Laboratory data

formula, source, activation energy of diffusion [kcal/mol]
"Bi (for Bi, along c, 485 to 542 K)", measured, 31
"NaAl11O17 (P63/mmc, β-alumina, for Na, in the basal plane, 298 to 673 K)", measured, 3.81
"Fe0.751Ni0.241Nb0.008 (for Fe, 1273 to 1473 K)", measured, 89
"Ta (bcc, 1.07 at% O, near 500 °C, for O, 773 K)", measured, 27.7
"SiO2 (amorphous, silica glass, fitted as D = D0 T exp(-Q/RT), for He, 297 to 1311 K)", measured, 4.8
"SiO2 (quartz, for Na, in the basal plane)", measured, 41
"Ti (polycrystal, β, for Ni, 1173 to 1523 K)", measured, 29.6
"Ag0.9979Pb0.0021 (for Ag, 873 to 1073 K)", measured, 42.5
"Fe0.9885C0.0115 (polycrystal, for Fe, 1273 to 1573 K)", measured, 59
"Fe (Im-3m, alpha and delta, measured at 1023-1173 and 1673-1723 K, for S, 1023 to 1723 K)", measured, 48.4
Pd0.85Cu0.15 (for T), measured, 5.5
"Fe0.99Sb0.01 (chemical interdiffusion, for Sb, 1053 to 1223 K)", measured, 59.5
"Tl (hcp, for Ag, in the basal plane, 388 to 493 K)", measured, 11.8
"Ag (self-diffusion, 105Ag tracer, for Ag, 998 to 1223 K)", measured, 45.9
"Al (polycrystal, for Sm, 723 to 903 K)", measured, 22.88
"FeS (P63/mmc, NiAs type, for Fe, in the basal plane, 623 to 970 K)", measured, 19.2